Values from experiment

| compound | bulk modulus [GPa], measured |
|---|---|
| TiAl (γ, 298 K) | 110 |